Values from experiment

Experiments find that BaF2 (Fm-3m, frankdicksonite, 298 K) has an elastic constant C44 of 25.3 GPa.